Cu0.686Zn0.314 (approximate value, 194 K) was studied experimentally, and its thermal conductivity equals 92 W/(m K).